EuNb8O14 | experimental | unit cell a = 9.277 Å, b = 10.311 Å, c = 5.964 Å
Cd (hexagonal) | experimental | unit cell a = 2.97 Å, c = 5.61 Å